Reported measurements

formula & method & optical gap [eV] \\
\hline
Cu2ZnSn(S0.23Se0.77)4 (film, approximate, solar cell absorber layer, quantum efficiency edge) & experiment & 1.09 \\